Reported measurements

By experiment, one obtains for FeCO3 (siderite) a density of 3.9 g/cm³. By experiment, one obtains for Al2O3 (γ, cubic defect spinel, 293 K) a density of 3.6 g/cm³. Measurements on NaBe(OH)Si3O7 (epididymite) yield a density of 2.5 g/cm³. By experiment, one obtains for CsV2O5 (P21/c, monoclinic) a density of 3.9 g/cm³.